The conduction band of Hg3S2I2 lies around 2.25 eV above its valence band. Take the gap of Sb5O7I to be 3.3 eV.